Experiment gives Y3Ga5O12 (Ia-3d, garnet, 300 K) an elastic constant C11 of 290.3 GPa.
Experiment gives MnO (350 K) an elastic constant C11 of 220.4 GPa.
Experiment gives RbF (295 K) an elastic constant C11 of 55.3 GPa.
Experiments find that CaF2 (194.5 K) has an elastic constant C11 of 168.39 GPa.
Experiment gives RbBr (Fm-3m, NaCl structure, adiabatic, 298 K) an elastic constant C11 of 31.57 GPa.
Experiment gives Rb (170 K) an elastic constant C11 of 2.96 GPa.
Experiment gives Li (78 K) an elastic constant C11 of 14.85 GPa.
Experiment gives Cu (adiabatic, 293 K) an elastic constant C11 of 168.1 GPa.
Experiment gives Mg2SiO4 (forsterite, 300 K) an elastic constant C11 of 330 GPa.
Experiments find that V (adiabatic, 293 K) has an elastic constant C11 of 227.95 GPa.
Experiments find that Ti0.8619Cr0.1381 (β (bcc), brine quenched) has an elastic constant C11 of 139.9 GPa.
Experiments find that CaCO3 (aragonite) has an elastic constant C11 of 160 GPa.
Experiment gives Ti0.7242Nb0.2382Zr0.0197Ta0.0066O0.0112 (Im-3m, β (bcc), composition converted from wt%) an elastic constant C11 of 124 GPa.
Experiment gives Ru (P63/mmc, hcp, 298 K) an elastic constant C11 of 562.6 GPa.
Experiment gives Au0.25Cu0.75 (Fm-3m, A1, adiabatic, 298 K) an elastic constant C11 of 176.7 GPa.
Experiment gives MgO an elastic constant C11 of 287.6 GPa.